{"formula": "Al2O3 (sapphire, microwave, about 10 GHz, in the basal plane)", "source": "experimental", "static permittivity": 9.4}
{"formula": "Sr(La0.5Ta0.5)O3 (ceramic, microwave frequency)", "source": "experimental", "static permittivity": 31}